Experiment gives AgAl11O17 (β-alumina, approximate value, for Ag, in the basal plane) an activation energy of ionic conduction of 17 kJ/mol.
Experiments find that Li6Si2S7 (amorphous, 60Li2S-40SiS2 (mol%) glass, rapid melt quenched, for Li) has an activation energy of ionic conduction of 33 kJ/mol.
Experiment gives AgCl (for Ag, 523 to 723 K) an activation energy of ionic conduction of 100 kJ/mol.
Experiments find that LiCl (intrinsic, high-temperature region, for Li, 673 to 823 K) has an activation energy of ionic conduction of 137 kJ/mol.
Experiments find that LiCl (extrinsic, for Li, 303 to 623 K) has an activation energy of ionic conduction of 55 kJ/mol.
Experiments find that LiAl11O17 (P63/mmc, beta alumina, low-temperature region, from Arrhenius fit of conductivity times T, for Li, 173 to 453 K) has an activation energy of ionic conduction of 18 kJ/mol.
Experiments find that AgAl11O17 (beta alumina, from sigma*T Arrhenius fit, for Ag, 298 to 1073 K) has an activation energy of ionic conduction of 16 kJ/mol.